Table 6. Band gap of some solids
Material	E_g (eV)
Ru2Zr	0
ZrNi2Al	0
zirconium monoboride	0
Zr0.25Nb0.75	0
Pd2ZrIn	0
Ti0.75Zr0.25	0